Reported measurements

| composition | density [g/cm³], lab-measured |
|---|---|
| Rb0.61Mn(Fe(CN)6)0.87(H2O)1.7 (Fm-3m, cubic, 93.1 K) | 1.829 |
| Si3N4 (P31c, α, calculated from lattice constants) | 3.188 |
| Mg4Zn7 (C2/m, directly measured density) | 4.8 |
| Eu2(BN2)I (monoclinic, X-ray density from lattice parameters) | 5.57 |